Values from experiment

Q: What unit cell has been measured for (NH4)(UO2)F(SeO4)(H2O)?
A: a = 8.45 Å, b = 13.483 Å, c = 13.569 Å.

Task: give the experimental result for ScAlZn2O5 (P63/mmc, (1,2)-type).
Answer: unit cell a = 3.245 Å, c = 22.24 Å

Task: give the experimental result for MgFe2O4 (Fd-3m, magnesioferrite).
Answer: unit cell a = 8.381 Å

Task: give the experimental result for Ni3Sn (LT).
Answer: unit cell c = 4.253 Å

Task: give the experimental result for NaZnPO4(H2O) (P6122, CZP).
Answer: unit cell a = 10.48 Å, c = 15.089 Å

Task: give the experimental result for CuGaSe2 (I-42d, chalcopyrite).
Answer: unit cell a = 5.604 Å, c = 11.089 Å

Task: give the experimental result for CsZr(HSO4)(S2O7)2.
Answer: unit cell a = 8.816 Å, b = 9.869 Å, c = 10.76 Å

Task: give the experimental result for Sn0.75Pt0.25O2 (P42/mnm, powder, rutile).
Answer: unit cell a = 4.682 Å, c = 3.182 Å

Q: What unit cell has been measured for La0.93Eu0.93Sr0.14CuO4 (P4/nmm, T* structure)?
A: a = 3.871 Å, c = 12.597 Å.

Q: What unit cell has been measured for Ca0.98Ti0.86Al0.08Fe0.05SiO5 (titanite, natural, annealed at 1000 C, 298 K)?
A: a = 7.05 Å, b = 8.703 Å, c = 6.548 Å.

Task: give the experimental result for BN (rhombohedral (layered)).
Answer: unit cell a = 2.504 Å, c = 10.01 Å

Task: give the experimental result for H3NBH3 (orthorhombic (low-temperature), 200 K).
Answer: unit cell c = 4.986 Å

Q: What unit cell has been measured for MnFe2O4 (Fd-3m, ceramic, spinel, fired at 1330 C in air)?
A: a = 8.51 Å.

Q: What unit cell has been measured for Cr2Ta (P63/mmc, MgZn2 type (C14), high-temperature form)?
A: a = 4.925 Å, c = 8.062 Å.

Task: give the experimental result for H2O (P41212, ice III, quenched, metastable at 1 atm, 98 K).
Answer: unit cell a = 6.73 Å, c = 6.83 Å

Task: give the experimental result for Ca2P2O7(H2O)2 (triclinic).
Answer: unit cell a = 7.365 Å, b = 8.287 Å, c = 6.691 Å